Table 4. Bandgap of some solids
Material	$E_g$ (eV)
CoGa3	0
Li2Ga2GeS6	3.51